Reported measurements

[lab-measured] Cu0.626Pd0.374 (300 K): resistivity = 28 μΩ cm
[lab-measured] Al (chemically pure, 373 K): resistivity = 3.9 μΩ cm
[lab-measured] Bi2Sr2CaCu2O8 (1000 mbar O2, in the basal plane, 250 K): resistivity = 150 μΩ cm
[lab-measured] VN (Fm-3m, NaCl type, 298 K): resistivity = 86 μΩ cm
[lab-measured] Cr (electrical conductivity, 298 K): resistivity = 13 μΩ cm
[lab-measured] Ag (fine silver, 293 K): resistivity = 1.5 μΩ cm
[lab-measured] Ca (273.2 K): resistivity = 3.1 μΩ cm
[lab-measured] Ta3Al: resistivity = 489 μΩ cm
[lab-measured] Ge50Al40Cr10 (amorphous, melt-spun metallic glass, 298 K): resistivity = 825 μΩ cm
[lab-measured] Sb (293 K): resistivity = 42 μΩ cm
[lab-measured] Au (300 K): resistivity = 2.3 μΩ cm
[lab-measured] Be (293 K): resistivity = 4.2 μΩ cm
[lab-measured] Ni (fcc, 293 K): resistivity = 7 μΩ cm
[lab-measured] Nb (RRR 213, 77 K): resistivity = 2.4 μΩ cm
[lab-measured] TaC0.85 (γ): resistivity = 41 μΩ cm
[lab-measured] Rb (ideal, residual resistivity subtracted, 250 K): resistivity = 10 μΩ cm